Reported measurements

FeO (indentation) was studied experimentally, and its hardness equals 5.4 GPa.
As measured, Ge (uncoated optical substrate) is found to have a hardness of 12.1 GPa.
As measured, VC (Fm-3m, NaCl type, indentation) is found to have a hardness of 24.8 GPa.
As measured, TiB2 (ceramic, hot pressed, 98% dense, 873 K) is found to have a hardness of 11.5 GPa.